When CaMgSiO4 (monticellite (olivine), adiabatic, 298 K) is measured, the bulk modulus is 106 GPa. Researchers measured Cd (from single-crystal elastic constants) and found that its bulk modulus is 50.3 GPa. When SrMoO4 (adiabatic, Hill average from single-crystal elastic constants, 298 K) is measured, the bulk modulus is 69.86 GPa. When Nb2SnC (MAX phase) is measured, the bulk modulus is 180 GPa. When Cu0.9002Al0.0998 (from single-crystal elastic constants, 298 K) is measured, the bulk modulus is 131.6 GPa. When MgCO3 (R-3c, magnesite) is measured, the bulk modulus is 114 GPa. Researchers measured CaCO3 (calcite) and found that its bulk modulus is 73.2 GPa. Researchers measured Fe7C3 (powder, ferromagnetic, K' fixed at 4) and found that its bulk modulus is 201 GPa. Researchers measured BaTiO3 (tetragonal, Reuss value from single-crystal elastic constants, 298 K) and found that its bulk modulus is 162.8 GPa. Researchers measured MgSiO3 (perovskite, 298 K) and found that its bulk modulus is 268 GPa. When Fe3O4 (Fd-3m, magnetite, inverse spinel, isothermal) is measured, the bulk modulus is 180 GPa. When Ti4AlN2.9 is measured, the bulk modulus is 216 GPa. When MnTiO3 (Pnma, perovskite (GdFeO3 type), MnTiO3 III, 298 K) is measured, the bulk modulus is 227 GPa. Researchers measured MgO (periclase, adiabatic, 298 K) and found that its bulk modulus is 162.5 GPa. Researchers measured CaCrO4 and found that its bulk modulus is 103.7 GPa. Researchers measured Fe0.575Ni0.425 (paramagnetic-state modulus) and found that its bulk modulus is 129 GPa. When CoBr2 is measured, the bulk modulus is 24.9 GPa. Researchers measured ZrSiO4 (zircon, metamict, metamict (radiation-damaged), adiabatic, Hill average from single-crystal elastic constants, 298 K) and found that its bulk modulus is 194.38 GPa. When FeO (wüstite, isothermal) is measured, the bulk modulus is 154 GPa. When MgF2 (tetragonal) is measured, the bulk modulus is 101.32 GPa. When PbTe (Fm-3m, NaCl-type, 298 K) is measured, the bulk modulus is 38.9 GPa. Researchers measured NaI (Fm-3m, rock salt, isothermal, converted from adiabatic, 298 K) and found that its bulk modulus is 15.13 GPa. Researchers measured Se (hexagonal) and found that its bulk modulus is 9.27 GPa. When SiO2 (α-quartz) is measured, the bulk modulus is 38 GPa. When In (isothermal) is measured, the bulk modulus is 39.6 GPa. When N2 (Pa-3, α, adiabatic, 20 K) is measured, the bulk modulus is 2.15 GPa. Researchers measured Xe (solid, 159 K) and found that its bulk modulus is 1.48 GPa. When Al63Cu24Fe13 (powder, icosahedral quasicrystal, third-order Birch-Murnaghan EOS fit, 298 K) is measured, the bulk modulus is 110.4 GPa. When CsBr (Pm-3m, CsCl structure, adiabatic, 293 K) is measured, the bulk modulus is 15.93 GPa. Researchers measured Cr2GeC (MAX 211) and found that its bulk modulus is 182 GPa. Researchers measured Fe3O4 (Fd-3m, magnetite, inverse spinel, adiabatic, VRH average from single-crystal constants) and found that its bulk modulus is 185.7 GPa. When RbI (polycrystal, 298 K) is measured, the bulk modulus is 11 GPa.